Experiments find that La4Si9Al5O30N (polycrystal, W-phase, nominal mean composition of W-phase) has a unit cell of a = 12.06 Å, b = 5.08 Å, c = 10.81 Å.

Experiment gives Cd10(VO4)6Cl2 (apatite) a unit cell of c = 6.52 Å.